Experimental results

Experiments find that MgCO3 (magnesite, 298 K) has an elastic constant C13 of 58.8 GPa.
Experiment gives ZnO (hexagonal (6mm)) an elastic constant C13 of 105 GPa.
Experiment gives Sn an elastic constant C13 of 44 GPa.
Experiments find that Hg2Cl2 (calomel, 293 K) has an elastic constant C13 of 15.6 GPa.
Experiment gives V2O3 (trigonal, 293 K) an elastic constant C13 of 148 GPa.
Experiment gives La3Ga5.5Nb0.5O14 (langanite) an elastic constant C13 of 102.25 GPa.
Experiments find that TeO2 has an elastic constant C13 of 21.2 GPa.
Experiments find that ZnO (P63mc, film, wurtzite, film on Si substrate) has an elastic constant C13 of 118 GPa.
Experiment gives CdS (P63mc, wurtzite) an elastic constant C13 of 46.15 GPa.
Experiment gives U an elastic constant C13 of 22 GPa.
Experiments find that Zn (P63/mmc, hcp, 500 K) has an elastic constant C13 of 50.8 GPa.
Experiment gives Al2O3 (R-3c, sapphire) an elastic constant C13 of 115.5 GPa.
Experiment gives ZrSiO4 (zircon, nonmetamict, 298 K) an elastic constant C13 of 149 GPa.
Experiments find that ZnO (P63mc, wurtzite) has an elastic constant C13 of 94 GPa.
Experiments find that SiO2 (quartz) has an elastic constant C13 of 11.91 GPa.
Experiments find that NH4LiSO4 (305.15 K) has an elastic constant C13 of 26.1 GPa.
Experiment gives CaMg(CO3)2 (R-3, dolomite) an elastic constant C13 of 57.4 GPa.
Experiment gives Co (hexagonal, adiabatic, 298 K) an elastic constant C13 of 103 GPa.
Experiment gives Co (hexagonal, 298 K) an elastic constant C13 of 111 GPa.
Experiment gives Al2SiO5 (sillimanite) an elastic constant C13 of 83.4 GPa.
Experiment gives Al2O3 an elastic constant C13 of 116.4 GPa.
Experiment gives NiZr2 (tetragonal, 293 K) an elastic constant C13 of 85.7 GPa.
Experiments find that Sn (white, 300 K) has an elastic constant C13 of 35.78 GPa.
Experiment gives Zn (P63/mmc, hcp, 298 K) an elastic constant C13 of 50.8 GPa.